Values from experiment

- Nb0.666Zr0.334 (Nb-33 wt% Zr): superconducting temperature (experimental) 12 K